Q: What bond length has been measured for W (bcc, for W-W, 298 K)?
A: 2.74 Å.

Q: What bond length has been measured for Bi(OH)SeO4(H2O) (mean over nearest 5 or 6 O, for Bi-O)?
A: 2.4 Å.

Task: give the experimental result for MgSiO3 (pyroxene, average, 4-coordinated Si, for Si-O).
Answer: bond length 1.64 Å

Task: give the experimental result for CrO2 (P42/mnm, rutile, metal-metal distance along c axis, undistorted rutile, for Cr-Cr, along c).
Answer: bond length 2.92 Å

Q: What bond length has been measured for AlP (from lattice constant, for Al-P)?
A: 2.36 Å.

Task: give the experimental result for BeO (zincite, mean over the polyhedron, for Be-O).
Answer: bond length 1.66 Å

Task: give the experimental result for Ni(OH)2 (CdX2 type, for Ni-O).
Answer: bond length 2.073 Å

Task: give the experimental result for Y0.6Pr0.4Ba2Cu3O7 (orthorhombic, Ba-O(1) bond, for Ba-O).
Answer: bond length 2.7559 Å

Q: What bond length has been measured for Si (diamond structure, for Si-Si)?
A: 2.34 Å.

Task: give the experimental result for RbH (for Rb-H).
Answer: bond length 3.03 Å

Q: What bond length has been measured for RuP2 (loellingite, two of the six metal-anion bonds, for Ru-P, 298 K)?
A: 2.347 Å.

Q: What bond length has been measured for RbH (Fm-3m, NaCl type (B1), for Rb-H)?
A: 3.025 Å.